composition	linear thermal expansion coefficient (measured) [10⁻⁶/K]
La2Zr2O7 (pyrochlore, 1273 K)	9.1
Os (P63/mmc, hcp, along c, 323 K)	5.8
Mo (373 K)	5.3
SiO2 (quartz, in the basal plane, 85 K)	6.4